B10H14 (orthorhombic) by measurement -> melting point 99.6 °C
Sc2BaO4 (orthorhombic) by measurement -> melting point 1900 °C